Laboratory data

composition	linear thermal expansion coefficient (lab-measured) [10⁻⁶/K]
Au (323 K)	14.38
Zn (polycrystal, chill cast, 293 to 373 K)	30.7